{"formula": "LiAl (β, at 50 at. % Al)", "source": "measured", "melting point [°C]": 700}
{"formula": "NaCl", "source": "measured", "melting point [°C]": 820}
{"formula": "Au (Fm-3m, fcc, IPTS-68)", "source": "measured", "melting point [°C]": 1064.4}
{"formula": "AlI3", "source": "measured", "melting point [°C]": 189}
{"formula": "CaB6 (Pm-3m, CaB6 type)", "source": "measured", "melting point [°C]": 2100}
{"formula": "Mg2Si (Fm-3m, C1)", "source": "measured", "melting point [°C]": 1100}
{"formula": "Tl1.77Ba2CuO6 (tetragonal Tl-2201, in oxygen)", "source": "measured", "melting point [°C]": 915}
{"formula": "Lu2O3 (cubic)", "source": "measured", "melting point [°C]": 2450}
{"formula": "Sb2O3 (valentinite)", "source": "measured", "melting point [°C]": 656}
{"formula": "TiN (melting or dissociation, not distinguished)", "source": "measured", "melting point [°C]": 2950}
{"formula": "GeTe", "source": "measured", "melting point [°C]": 724}
{"formula": "VO2F", "source": "measured", "melting point [°C]": 350}
{"formula": "V2O5", "source": "measured", "melting point [°C]": 673}
{"formula": "Y (rounded to nearest 10 C)", "source": "measured", "melting point [°C]": 1510}
{"formula": "Ce2O3", "source": "measured", "melting point [°C]": 2177}
{"formula": "BaCl2 (β)", "source": "measured", "melting point [°C]": 961}